{"formula": "Cu0.5Co0.5Fe1.97Gd0.03O4 (powder, spinel, B (octahedral) site, for Fe, 298 K)", "source": "lab-measured", "hyperfine field [T]": 49.57}
{"formula": "Ni (dilute Fe-57 impurity in Ni foil, for Fe, 298 K)", "source": "lab-measured", "hyperfine field [T]": 26.5}
{"formula": "BaSmCu0.2Fe1.8O5.1 (powder, double perovskite, high-spin Fe3+ component, for Fe, 77 K)", "source": "lab-measured", "hyperfine field [T]": 53}
{"formula": "YFeO3 (powder, perovskite, in milled and annealed mixture with hematite, for Fe, 298 K)", "source": "lab-measured", "hyperfine field [T]": 50.5}
{"formula": "Fe3Si (site B, component in multiphase sample, possibly amorphous, for Fe)", "source": "lab-measured", "hyperfine field [T]": 31.4}
{"formula": "GdMn2 (for Mn, 4.2 K)", "source": "lab-measured", "hyperfine field [T]": 12.9}
{"formula": "Ni (at dilute implanted Er impurity, non-substitutional site, extrapolated to 0 K, for Er)", "source": "lab-measured", "hyperfine field [T]": 701}
{"formula": "Fe0.35V2O5 (C2/m, powder, θ, component 1, relaxation model fit, for Fe, 4.2 K)", "source": "lab-measured", "hyperfine field [T]": 45}
{"formula": "Fe5Si3 (site d, component in multiphase sample, possibly amorphous, for Fe)", "source": "lab-measured", "hyperfine field [T]": 12.6}
{"formula": "FeOOH (lepidocrocite, for Fe, 4.2 K)", "source": "lab-measured", "hyperfine field [T]": 45.8}
{"formula": "YFe0.75Cr0.25O3 (powder, orthorhombic perovskite, octahedral site, mean of hyperfine field distribution, for Fe, 300 K)", "source": "lab-measured", "hyperfine field [T]": 40.7}
{"formula": "CaFeO3 (perovskite, site I, Fe(4-δ)+, charge disproportionated, for Fe, 4 K)", "source": "lab-measured", "hyperfine field [T]": 41.6}
{"formula": "PrB6 (for Pr, 4.2 K)", "source": "lab-measured", "hyperfine field [T]": 207}
{"formula": "YCo11.8Fe0.2B6 (18h site, sextet h3, for Fe, 4.2 K)", "source": "lab-measured", "hyperfine field [T]": 16.5}
{"formula": "Fe (dilute impurity in iron host, for Cs)", "source": "lab-measured", "hyperfine field [T]": 27.6}
{"formula": "FeS (P-62c, troilite, natural troilite in H4 chondrite, for Fe, 298 K)", "source": "lab-measured", "hyperfine field [T]": 30.97}